Experimental results

When Al (Fm-3m, A1 (fcc), enthalpy of atomisation) is measured, the cohesive energy is 330 kJ/mol.
When Er (standard enthalpy of atomisation) is measured, the cohesive energy is 318 kJ/mol.
When Dy (sublimation enthalpy at 25 C, 298 K) is measured, the cohesive energy is 290 kJ/mol.
Researchers measured Ga (standard sublimation enthalpy, 298 K) and found that its cohesive energy is 272 kJ/mol.
Researchers measured Y (sublimation enthalpy to monatomic gas at 298 K, 298 K) and found that its cohesive energy is 421 kJ/mol.
Researchers measured HgCl2 (enthalpy of atomisation at 298 K, 298 K) and found that its cohesive energy is 529 kJ/mol.
When Ir (sublimation enthalpy) is measured, the cohesive energy is 666 kJ/mol.
When Tc (enthalpy of atomization at 298 K, 298 K) is measured, the cohesive energy is 649 kJ/mol.
Researchers measured Mg (hcp, standard enthalpy of atomisation, 298 K) and found that its cohesive energy is 146 kJ/mol.
Researchers measured Rb (sublimation energy) and found that its cohesive energy is 82 kJ/mol.
When Ni (standard atomisation enthalpy) is measured, the cohesive energy is 431 kJ/mol.
When Tb (heat of sublimation at 25 C, 298 K) is measured, the cohesive energy is 389 kJ/mol.